| composition | refractive index, experimental |
|---|---|
| Na2BaTi2(Si2O7)2 (Ima2, at 589 nm, batisite, greatest principal value) | 1.789 |
| In2O3 (film, at 600 nm, Sn-doped (ITO)) | 1.8 |
| Cu2(UO2)2V2O9(H2O)10 (at 589 nm, sengierite, least principal value) | 1.77 |
| SiO2 (at 589 nm, dense high-pressure modification, synthesised above 160000 kg/cm2 at 1200-1400 C, greatest principal value) | 1.826 |
| Ca3PbZn4(SiO4)4 (P21/m, at 589 nm, esperite, least principal value) | 1.762 |
| LiNaSO4 (in the basal plane) | 1.49 |
| NaSi2AlO6(H2O)3 (at 589 nm, greatest principal value) | 1.48 |
| Y3Al5O12 (Yb-doped) | 1.82 |
| Co (at 563.5 nm, in the basal plane) | 2.04 |
| GaN (at 450 nm) | 2.49 |
| NaAl3Si3O10(OH)2 (at 589 nm, paragonite, middle principal value) | 1.609 |
| Al5(PO4)3(SO4)(OH)4(H2O)4 (at 589 nm, kribergite, middle principal value) | 1.484 |